As measured, Cu (conductor-grade copper, 293 K) is found to have a Young's modulus of 112.77 GPa.